[experimental] Al(OH)3 (gibbsite): monoclinic angle β = 94 °
[experimental] Tb3Ni19B10 (298 K): monoclinic angle β = 91.16 °
[experimental] Na4B10O17(H2O)3 (biringuccite): monoclinic angle β = 93.891 °
[experimental] In4Ni7 (low-temperature, mP22): monoclinic angle β = 90.1 °
[experimental] (NH4)4P2O7: monoclinic angle β = 104.7 °
[experimental] Na2Cu4S3 (monoclinic): monoclinic angle β = 107.6 °
[experimental] NaAl(SiO3)2 (jadeite, 298 K): monoclinic angle β = 107.5 °
[experimental] K0.72V10O16 (hollandite type, monoclinic C2/m cell): monoclinic angle β = 140.4 °
[experimental] NbSe3Cl (monoclinic): monoclinic angle β = 95.41 °
[experimental] FeSbS (gudmundite, B21/d setting, 298 K): monoclinic angle β = 90 °
[experimental] BeMn(PO4)(OH) (väyrynenite, natural, Mn site about 0.69 Mn, 0.22 Fe): monoclinic angle β = 102.81 °
[experimental] PuF4 (monoclinic): monoclinic angle β = 126 °
[experimental] CaMnMg2Fe2(PO4)4(OH)2(H2O)8 (jahnsite, P2/a setting): monoclinic angle β = 110.16 °
[experimental] K3Co(CN)6 (monoclinic): monoclinic angle β = 107.33 °
[experimental] K3(Cu5AlO2)(AsO4)4 (dmisokolovite): monoclinic angle β = 91.72 °
[experimental] Bi2NiMnO6 (ceramic, P21/n double perovskite, 500 K): monoclinic angle β = 90.184 °
[experimental] NaGe (monoclinic): monoclinic angle β = 119.9 °
[experimental] NaCrSi2O6 (ureyite, synthetic, almost pure): monoclinic angle β = 107.44 °
[experimental] CaAl4O7 (monoclinic): monoclinic angle β = 106.8 °
[experimental] K2Fe(SO4)2(H2O)4 (mereiterite): monoclinic angle β = 94.9 °
[experimental] LiFeBO3 (monoclinic): monoclinic angle β = 91.39 °
[experimental] K2Ce(SO4)3(H2O): monoclinic angle β = 126.08 °
[experimental] CoBr2(H2O)2 (low-temperature monoclinic form, 77 K): monoclinic angle β = 91 °
[experimental] Sm2SiO5 (RE2[SiO4]O structure type A): monoclinic angle β = 107.51 °
[experimental] UO2(NO3)2(H2O)2: monoclinic angle β = 108 °
[experimental] Pu (β, body-centered monoclinic, 463 K): monoclinic angle β = 92.13 °
[experimental] Pu (β, I2/m setting; high-temperature phase, above 125 C): monoclinic angle β = 92.13 °